formula	superconducting temperature (measured) [K]
TiZrNbTa (Im-3m, bcc)	8
Tl2Ba2CuO6 (orthorhombic, unspecified oxygen excess)	93
Al (film, 8400 Å getter-sputtered film, deposited at -195 C)	1.52
CePt3Si (approximate, lower-Tc phase of inhomogeneous samples)	0.45
Ir3Y (D10_2-hR13 (Be3Nb))	3.5
Ca3Ir4Sn13 (cP40 (Pr3Rh4Sn13 type))	7.1
Mo3(Se0.6S0.4)4 (Mo3Se4 type, upper end of transition width, zero pressure)	1.99
Be (film, maximum reported for thin films)	9.6
Ti0.85Cr0.15 (β, as-quenched)	4.5
Si0.238V0.760La0.002 (Pm-3n, A15)	16.48
In (polycrystal, tetragonal)	3.416
Na0.2WO3 (tetragonal I, maximum, x near 0.2)	3
Ba2CuO4 (I4/mmm, film, maximum Tc)	85
Mo3Re	9.8
ErBa2Cu3O7 (Er-123, highest reported, oxygen content 7-δ)	92
LaRh5	1.65
Pd0.84Au0.16H0.9 (optimum H content)	13.6
Nb3Rh0.9Au0.1 (Pm-3n, Cr3Si type)	2.7
La1.9Ca0.1CuO4 (transition midpoint; nominal O4)	20
Ca12Al14O32 (C12A7 electride, sample with 770 S/cm at room temperature)	0.19
EuBaSrCu3O7 (maximum value)	88
Nb3Al (Pm-3n, A15, conductor, laser/electron beam heated above 1800 C, large grains)	18.3
Ta (bulk, at one atmosphere)	4.4
YBa2Cu2.75Ni0.25O7 (orthorhombic, transition midpoint, nominal composition, oxygen content 7-delta)	63.9